Values from experiment

compound & method & bond length [Å] \\
\hline
ZnTe (F-43m, sphalerite (B3), for Zn-Te) & experiment & 2.637 \\
Bi3Ti1.5W0.5O9 (Cmc21, powder, Aurivillius, orthorhombic A2_1am, shortest Bi-O, Bi2-O2 in fluorite-type layer, for Bi-O, 298 K) & experiment & 2.214 \\
CrF2 (shortest of three distances, for Cr-F) & experiment & 1.98 \\
Hf (P63/mmc, hcp, for Hf-Hf) & experiment & 3.12 \\
AsF5 (equatorial bond, for As-F) & experiment & 1.668 \\
NH4SO3F (Pnma, S-O(2), no thermal-motion correction, for S-O) & experiment & 1.443 \\
K2MnCl4(H2O)2 (I4/mmm, tetragonal, for Mn-Cl) & experiment & 2.531 \\
NaAlSi3O8 (low albite, mean over T1m tetrahedron, Amelia, for Si-O) & experiment & 1.608 \\
KCuF3 (I4/mcm, tetragonal perovskite, shortest bond of Jahn-Teller elongated octahedron, for Cu-F, 295 K) & experiment & 1.89 \\
ReO3 (ReO3 type, for Re-O) & experiment & 1.87 \\
U2AlCu9 (P63/mmc, MgZn2 type, for U-Cu) & experiment & 2.937 \\
UAsTe (I4/mmm, UGeTe type, for U-As) & experiment & 2.932 \\
CrK(SO4)2(H2O)12 (water 2, H1, for O-H) & experiment & 1.03 \\
Cs2MnCl4(H2O)2 (Mn-O(water) bond, for Mn-O) & experiment & 2.13 \\
Se (within Se8 ring, for Se-Se) & experiment & 2.33 \\
Al7Te10 (within Al2 groups, for Al-Al) & experiment & 2.6 \\